Values from experiment

Task: give the experimental result for Ni3N2 (prepared by cathode sputtering in N2).
Answer: density 6 g/cm³

Q: What density has been measured for Ni3(AsO4)2(H2O)8 (annabergite, given as specific gravity)?
A: 3 g/cm³.

Q: What density has been measured for MgAl2O4 (Fd-3m, spinel)?
A: 3.6 g/cm³.

Task: give the experimental result for K2S3O6.
Answer: density 2.3 g/cm³

Q: What density has been measured for TiC (theoretical (full) density)?
A: 4.9 g/cm³.

Task: give the experimental result for Ca3Fe2(SiO4)3 (Ia-3d, garnet, specific gravity).
Answer: density 3.8 g/cm³

Q: What density has been measured for GeO2 (amorphous, 293 K)?
A: 3.6 g/cm³.

Q: What density has been measured for K2S2O8 (P1, K4_1 type)?
A: 2.5 g/cm³.

Task: give the experimental result for PbO2 (P42/mnm, plattnerite (rutile type)).
Answer: density 9.4 g/cm³

Q: What density has been measured for Er5Si4?
A: 8 g/cm³.

Task: give the experimental result for KN3 (tetragonal).
Answer: density 2 g/cm³

Task: give the experimental result for SbPO4 (P21/m).
Answer: density 4.5 g/cm³

Task: give the experimental result for KOCN.
Answer: density 2 g/cm³

Q: What density has been measured for Co0.311Pd0.689 (composition converted from weight percent, 293 K)?
A: 11 g/cm³.

Task: give the experimental result for I2 (Cmce, orthorhombic, A14).
Answer: density 4.9 g/cm³

Task: give the experimental result for Zr (P63/mmc, α).
Answer: density 6.5 g/cm³